Values from experiment

- RbBr (3p1/2, for Rb): core-level binding energy (measured) 247.4 eV
- Ba0.9La0.1Mn0.7Cu0.3O3 (Mn 2p3/2, deconvoluted Mn(III) component, nominal composition, for Mn): core-level binding energy (measured) 641.3 eV